Measurements on PbSe (Fm-3m, NaCl structure, L-point valley, band-edge mass, longitudinal) yield a hole mass of 0.0655 m_e. By experiment, one obtains for GaAs (density-of-states) a hole mass of 0.45 m_e. By experiment, one obtains for In0.53Ga0.47As (F-43m, zincblende, light holes, 4.2 K) a hole mass of 0.0503 m_e. By experiment, one obtains for Si (Fd-3m, diamond, heavy holes, 4 K) a hole mass of 0.537 m_e.